Reported measurements

- CaCO3 (calcite, natural face, 10 um indent diagonal): Vickers hardness (lab-measured) 172 kgf/mm²
- Bi4Ge3O12 (I-43d, eulytine): Vickers hardness (lab-measured) 533 kgf/mm²
- MoSi2 (polycrystal, spray-formed, annealed 1100 C 24 h): Vickers hardness (lab-measured) 1093 kgf/mm²
- La (10 kg load): Vickers hardness (lab-measured) 37 kgf/mm²